Values from experiment

B (hexagonal) by measurement -> melting point 2348 K